{"formula": "YBa2Cu3O7 (slightly oxygen-deficient)", "source": "measured", "superconducting temperature [K]": 92}
{"formula": "MoN (maximum reported value)", "source": "measured", "superconducting temperature [K]": 12}
{"formula": "In (I4/mmm, face-centred tetragonal)", "source": "measured", "superconducting temperature [K]": 3.4035}
{"formula": "Bi2Sr2CaCu2O8 (film, Bi-2212, onset, highly textured film on SrTiO3)", "source": "measured", "superconducting temperature [K]": 83}
{"formula": "La1.8Sr0.2CuO4 (ceramic, approximate value, sintered sample)", "source": "measured", "superconducting temperature [K]": 32}
{"formula": "HgBa2Ca2Cu3O8 (zero-resistance value)", "source": "measured", "superconducting temperature [K]": 134}
{"formula": "La2CuO4.06 (polycrystal, approximate; oxygen-rich phase within miscibility gap, oxygen content approximate)", "source": "measured", "superconducting temperature [K]": 32}
{"formula": "Cd0.9Ge0.1 (amorphous, film)", "source": "measured", "superconducting temperature [K]": 1.6}
{"formula": "Nb", "source": "measured", "superconducting temperature [K]": 9.17}
{"formula": "Tc0.9988Ni0.0012 (hcp)", "source": "measured", "superconducting temperature [K]": 7.75}
{"formula": "ScIr2 (Laves)", "source": "measured", "superconducting temperature [K]": 2.5}
{"formula": "Ho3Ba5Cu8O18 (Pmm2, maximum Tc)", "source": "measured", "superconducting temperature [K]": 84}
{"formula": "Sc17.1Zr17.1Nb17.1Ta17.1Rh15.8Pd15.8 (Pm-3m, CsCl type)", "source": "measured", "superconducting temperature [K]": 6.4}
{"formula": "YBa2Cu3O7 (film, epitaxial on NdGaO3, Y:Ba:Cu 1:1.8:1.4 in precursor solution)", "source": "measured", "superconducting temperature [K]": 90.2}
{"formula": "CaBi3", "source": "measured", "superconducting temperature [K]": 1.7}
{"formula": "Hg (solid, isotope Hg-198)", "source": "measured", "superconducting temperature [K]": 4.177}
{"formula": "W3O (film, A15)", "source": "measured", "superconducting temperature [K]": 3.35}
{"formula": "Nb3Os (Pm-3n, A15)", "source": "measured", "superconducting temperature [K]": 0.94}
{"formula": "Ce0.3333Pr0.3333Nd0.3333O0.5F0.5BiS2", "source": "measured", "superconducting temperature [K]": 3.76}
{"formula": "C (Fd-3m, film, diamond, heavily boron-doped, polycrystalline CVD thick film, diamagnetic onset)", "source": "measured", "superconducting temperature [K]": 8.9}
{"formula": "Hg0.8Tl0.2Ba2CuO4 (ceramic, Hg-1201, onset, as-synthesized)", "source": "measured", "superconducting temperature [K]": 100}
{"formula": "LuRh4B4 (LuRh4B4 type, oC108)", "source": "measured", "superconducting temperature [K]": 6.2}
{"formula": "V3Si (A15, approximate; common to samples with 25 to 26 at% Si, heat treated at 1200 C)", "source": "measured", "superconducting temperature [K]": 16.5}
{"formula": "HgBa2CaCu2O6 (tetragonal, unspecified oxygen excess)", "source": "measured", "superconducting temperature [K]": 123}